Reported measurements

Task: give the experimental result for CoSi2.
Answer: heat of fusion 23.9 kcal/mol

Task: give the experimental result for NO2 (solid).
Answer: heat of fusion 1.753 kcal/mol